Experimental results

compound, source, ordered moment [μB]
"MnSeO4 (CuSO4 type, for Mn)", measured, 5